{"formula": "Th (5d3/2, for Th)", "source": "lab-measured", "core-level binding energy [eV]": 95}
{"formula": "Ca (3p1/2, for Ca)", "source": "lab-measured", "core-level binding energy [eV]": 25.4}